Band gap
- La₄FeSb₂S₁₀: 1.0 eV
- La₅Rh₄: 0 eV